Reported measurements

When ReF6 (cubic) is measured, the melting point is 18.5 °C. Researchers measured Rb2CrCl4 and found that its melting point is 551 °C. When SiO2 (high cristobalite (β), cubic) is measured, the melting point is 1713 °C. Researchers measured Li and found that its melting point is 180.7 °C. Researchers measured TaN and found that its melting point is 3343 °C. Researchers measured K3PO4(H2O)8 and found that its melting point is 45.1 °C. When KFe(SO4)2 (dissociates in air, losing SO3) is measured, the melting point is 694 °C. Researchers measured Cs4Pb(PSe4)2 and found that its melting point is 616 °C. When Na2Se is measured, the melting point is 876 °C. When NbAl3 (tetragonal) is measured, the melting point is 1660 °C. Researchers measured NiTi (Nitinol, Ti-55Ni) and found that its melting point is 1310 °C. Researchers measured Nb2O5 (approximate) and found that its melting point is 1500 °C.